Reported measurements

- CeAu2Si2 (AFI type): magnetic order (measured) antiferromagnetic
- Ni2MnIn (Heusler): magnetic order (measured) ferromagnetic
- Mn3Ga (P63/mmc, powder, DO19, triangular, coplanar Mn moments, with weak ferromagnetism): magnetic order (measured) antiferromagnetic
- Li0.5Fe1.25Cr1.25O4 (spinel): magnetic order (measured) ferrimagnetic
- UPdSn (noncollinear, compensated): magnetic order (measured) antiferromagnetic
- La0.7Pb0.3MnO3: magnetic order (measured) ferromagnetic
- Fe(OH)2 (planar): magnetic order (measured) antiferromagnetic
- Bi2NiMnO6 (distorted double perovskite, synthesised at 6 GPa): magnetic order (measured) ferromagnetic